| composition | resistivity [μΩ cm], measured |
|---|---|
| Na (273.2 K) | 4.33 |
| VC (293 K) | 156 |
| Cu (polycrystal, electrodeposited, fluoborate bath, fibrous) | 1.73 |
| Ta (293 K) | 13.1 |
| Cu0.854Zn0.146 (273 K) | 4.65 |
| Cu0.902Zn0.098 (α (fcc), 90-10 brass by weight, annealed, 473 K) | 5.3 |
| Na (printed as electrical conductivity, 273 K) | 4.27 |
| Cu (polycrystal, standard annealed copper wire, 298 K) | 1.7579 |
| Nb0.95Hf0.05 (drawn wire annealed at 1400 C) | 18.5 |
| TaN (3113 K) | 116.3 |
| Al (soft (annealed), 293 K) | 2.75 |
| Cd (P63/mmc, hcp, along a) | 6.87 |